formula & method & isomer shift [mm/s] \\
\hline
Fe(NH3)6Cl2 (relative to Fe metal, for Fe, 295 K) & experiment & 1.02 \\
FeSi2 (β (orthorhombic), relative to α-Fe; first of two Fe sites, for Fe, 298 K) & experiment & 0.037 \\